Laboratory data

Q: What vacancy formation energy has been measured for BaTiO3 (doubly ionised vacancy, oxygen released as 1/2 O2 gas, for O)?
A: 6 eV.